| composition | static permittivity, lab-measured |
|---|---|
| ZnO (infrared value, clamped) | 8.2 |